Laboratory data

Task: give the experimental result for NbO (cubic, for Nb-Nb).
Answer: bond length 2.98 Å

Task: give the experimental result for Si (Ia-3, Si(III), cI16, metastable phase, shortest of two distances, for Si-Si).
Answer: bond length 2.306 Å